Measured properties

YbK(PO3)4 (type V) | experimental | unit cell a = 7.766 Å, b = 8.853 Å, c = 14.831 Å
Bi0.8Pb0.2Fe0.8Zr0.2O3 (R3c, polycrystal, perovskite, 298 K) | experimental | unit cell a = 5.63 Å, c = 13.98 Å
NdCdIn (P63/mmc, CaIn2 type) | experimental | unit cell a = 4.889 Å, c = 7.572 Å
La7O6(BO3)(PO4)2 (monoclinic) | experimental | unit cell a = 7.017 Å